[lab-measured] SiO2 (at 589 nm, quartz, mean refractive index): refractive index = 1.6
[lab-measured] PbCrO4 (at 589 nm, greatest principal value): refractive index = 2.7
[lab-measured] CaAl2Si2O8 (at 589 nm, anorthite, single value): refractive index = 1.6
[lab-measured] ZrSiO4 (I41/amd, at 589 nm, zircon, in the basal plane): refractive index = 1.9
[lab-measured] AlPO4(H2O)2 (at 589 nm, metavariscite, middle principal value): refractive index = 1.6
[lab-measured] CoSO4(H2O)7 (at 589 nm, least principal value): refractive index = 1.5
[lab-measured] Na3NO3SO4(H2O) (at 589 nm, darapskite, middle principal value): refractive index = 1.5
[lab-measured] BaTe (at 535 nm): refractive index = 2.5
[lab-measured] CeAl3(AsO4)2(OH)6 (R-3m, at 589 nm, arsenoflorencite-(Ce), natural sample, some La and Nd on Ce site, along c): refractive index = 1.7
[lab-measured] TlBr (Pm-3m, at 578 nm, CsCl type): refractive index = 2.4
[lab-measured] SiO2 (at 589 nm, low tridymite (monoclinic), least principal value): refractive index = 1.5
[lab-measured] NaZn3(AsO4)(AsO3OH)2 (C2/c, at 589 nm, o'danielite, natural sample with 2.9% MgO, least principal value): refractive index = 1.7